Experiment gives VC (cubic) a Young's modulus of 434 GPa. Experiment gives AlN (ceramic, sintered engineering ceramic, bending, 298 K) a Young's modulus of 320 GPa. Experiments find that YBa2Cu3O6.2 has a Young's modulus of 91.3 GPa. Experiment gives Ni (probably elevated) a Young's modulus of 149 GPa.